Measured properties

By experiment, one obtains for Cs4Ca(VO3)6(H2O)2 (at 589 nm, orthorhombic, greatest principal value) a refractive index of 1.8. By experiment, one obtains for LiI(H2O)3 (at 589 nm, in the basal plane) a refractive index of 1.655. Measurements on CaB6O10(H2O)4 (P21/c, at 589 nm, nobleite, least principal value) yield a refractive index of 1.5. By experiment, one obtains for Mg5Al(OH)8Si3AlO10 (at 589 nm, clinochlore, middle principal value) a refractive index of 1.57. Measurements on Mg2SiO4 (Pnma, at 589 nm, forsterite, natural crystal, least principal value) yield a refractive index of 1.6361. Measurements on KClO3 (at 589 nm, monoclinic, least principal value, 298 K) yield a refractive index of 1.409. Measurements on LiF (at 300 nm) yield a refractive index of 1.4087. Measurements on As2S5 (amorphous, at 633 nm) yield a refractive index of 2.2.